Laboratory data

Researchers measured InSb (for Li, 770 K) and found that its activation energy of diffusion is 27 kJ/mol.
When FeSi (P213, B20, for Fe, 1000 to 1500 K) is measured, the activation energy of diffusion is 431 kJ/mol.
When Pu (δ (fcc), for Pu) is measured, the activation energy of diffusion is 126 kJ/mol.
Researchers measured La (for La, 930 to 1120 K) and found that its activation energy of diffusion is 189 kJ/mol.
When Zr (Im-3m, β, bcc, for Zr, 1173 to 1773 K) is measured, the activation energy of diffusion is 118 kJ/mol.
When Fe0.907O (wustite, at constant composition (fixed defect concentration), for Fe) is measured, the activation energy of diffusion is 124 kJ/mol.
Researchers measured Fe0.7Mn0.3 (chemical interdiffusion coefficient, for Mn, 1123 to 1573 K) and found that its activation energy of diffusion is 251 kJ/mol.
When Zn (self-diffusion, for Zn) is measured, the activation energy of diffusion is 92 kJ/mol.
When Fe (Fm-3m, γ, for C) is measured, the activation energy of diffusion is 159 kJ/mol.
When Fe (bcc, for H) is measured, the activation energy of diffusion is 4.5 kJ/mol.
Researchers measured Cu2O (self-diffusion, for Cu, 1073 to 1323 K) and found that its activation energy of diffusion is 151 kJ/mol.
When Ti0.7V0.3 (polycrystal, for U, 1173 to 1673 K) is measured, the activation energy of diffusion is 196 kJ/mol.